Band-gap energy
- BGSe (BaGa4Se7): 2.64 eV
- Ba3Si6O12N2: 5.25 eV
- Na2BaSnS4: 3.27 eV
- Ba2SnSe3F2: 2.49 eV